Measurements on BaFe12O19 (ceramic, hexagonal Ba ferrite, commercial anisotropic magnet, may contain small additions) yield a Curie temperature of 450 °C.
Measurements on MnBi (high-temperature phase) yield a Curie temperature of 190 °C.
Measurements on Mn0.5Zn0.5Fe2O4 (ceramic, spinel) yield a Curie temperature of 110 °C.
By experiment, one obtains for Fe73Al27 (Fm-3m, polycrystal, D0_3, as-cast, magnetisation on heating extrapolated to zero, approximate) a Curie temperature of 525 °C.
Measurements on MgGa0.8Fe1.2O4 (Fd-3m, polycrystal, spinel, slowly cooled) yield a Curie temperature of 40 °C.
Measurements on CrTe (hexagonal pyrrhotite structure) yield a Curie temperature of 66 °C.
Measurements on Fe yield a Curie temperature of 768 °C.
Measurements on Mg1.0667Fe1.9Nb0.0333O4 (Fd-3m, ceramic, spinel, slowly cooled from 1200 C) yield a Curie temperature of 340 °C.